According to lab measurements, Pb2Bi2S5 (at 625 nm, cosalite, mean over grains, unpolarised, natural mineral) has a reflectance of 41.6 %.
According to lab measurements, Cu (at 600 nm, native copper, mean, unpolarised) has a reflectance of 87.7 %.
In the laboratory, Ge (amorphous, at 500 nm, typical value, varies with preparation, 298 K) shows a reflectance of 47 %.
In the laboratory, CoAsS (cobaltite) shows a reflectance of 52.7 %.
According to lab measurements, NiSbS (at 546 nm, ullmannite) has a reflectance of 46.4 %.
In the laboratory, Ag (at 1600 nm) shows a reflectance of 97.9 %.
According to lab measurements, PbS (Fm-3m, at 546 nm, galena) has a reflectance of 41 %.
In the laboratory, Cd (P63/mmc, at 410 nm, close-packed hexagonal) shows a reflectance of 78 %.
In the laboratory, CuS (P63/mmc, at 546 nm, covellite, in the basal plane) shows a reflectance of 6.7 %.
According to lab measurements, Cu3SnS4 (I-42m, at 640 nm, kuramite, polished section, natural mineral with minor Fe and Zn) has a reflectance of 26.5 %.
In the laboratory, TiO2 (P42/mnm, at 600 nm, rutile, natural mineral, unpolarised light, mean over grains) shows a reflectance of 20.9 %.
According to lab measurements, CuFeS2 (at 600 nm, chalcopyrite, maximum) has a reflectance of 40 %.